Experiments find that UO2 (873 K) has a thermal conductivity of 4.18 W/(m K). Experiment gives LiF (100 K) a thermal conductivity of 100 W/(m K). Experiment gives AlN (ceramic, 98% AlN, 298 to 573 K) a thermal conductivity of 180 W/(m K). Experiments find that TiO2 (P42/mnm, rutile, along c, 289 K) has a thermal conductivity of 11.7 W/(m K). Experiment gives SiC (cubic, CVD, 400 K) a thermal conductivity of 121 W/(m K). Experiments find that AlN (ceramic, sintered with 5 mass% Y2O3 at 1810 C, powder made without additives, 3.30 g/cm3) has a thermal conductivity of 138 W/(m K). Experiment gives Lu (polycrystal, 300 K) a thermal conductivity of 16 W/(m K). Experiment gives Bi (lattice part, along binary axis, along a, 80 K) a thermal conductivity of 11 W/(m K). Experiments find that U (293 K) has a thermal conductivity of 26.8 W/(m K). Experiments find that Y3Al5O12 (500 K) has a thermal conductivity of 9.2 W/(m K). Experiments find that ThO2 (ceramic, typical value, 298 K) has a thermal conductivity of 10.4 W/(m K). Experiments find that WB has a thermal conductivity of 46.89 W/(m K). Experiment gives SiO2 (amorphous, vitreous silica, clear transparent, best literature values, 600 K) a thermal conductivity of 1.74 W/(m K). Experiment gives CaO (ceramic, corrected to zero porosity, 373 K) a thermal conductivity of 15.235 W/(m K). Experiments find that Ca3Co4O9 (polycrystal, misfit-layered, 298 K) has a thermal conductivity of 1 W/(m K). Experiments find that Cd has a thermal conductivity of 91.6 W/(m K). Experiments find that ZnAl2O4 (ceramic, 97.0% dense) has a thermal conductivity of 27.3 W/(m K). Experiments find that SiO2 (amorphous, vitreous silica, clear transparent, best literature values, 100 K) has a thermal conductivity of 0.674 W/(m K). Experiments find that Cu (mean over the range, electrolytic tough pitch copper, 77 to 300 K) has a thermal conductivity of 410 W/(m K). Experiments find that H2O (ice, 198 K) has a thermal conductivity of 3.1 W/(m K). Experiments find that TiC (ceramic, 298 K) has a thermal conductivity of 30 W/(m K). Experiments find that Bi2Te3 (p-type, conductivity 7.3e4 S/m) has a thermal conductivity of 1.98 W/(m K). Experiment gives Si0.7Ge0.3 (film, p-type polycrystalline thin film, mean over test structures) a thermal conductivity of 3.5 W/(m K). Experiments find that Ir (173 K) has a thermal conductivity of 156.9 W/(m K).